The bandgap in GaAs0.2Sb0.8 amounts to 0.68 eV.

GaAs0.6P0.4 is known to have a bandgap of around 1.91 eV.

What is the bandgap of NiAs? It has none, as it is a metal.

The conduction band of As2S3 lies 2.5 eV above its valence band.